compound	resistivity (lab-measured) [μΩ cm]
Au (pure, annealed, 293 K)	2.3
Pt (conductivity, bulk)	10.6
Ag0.5968Pd0.4032 (350 K)	21.6
Gd26.6Fe73.3 (amorphous, film, 4.2 K)	211
NdS (298 K)	34
W (3400 K)	107.8
Al (rolled, 288 K)	2.874
Sb (273 to 373 K)	42
W (273 K)	5.35
Ca (electrical conductivity)	3.36
Li (295 K)	9.52
Pt (bulk reference value)	10.8
TaSi2 (film, typical polycrystalline film, 100-300 nm thick)	60
Ti0.971Sn0.029 (polycrystal, quenched from 1300 C, 298 K)	97.4
Zn (electrical conductivity, 423 K)	8.953
Sb (77 K)	8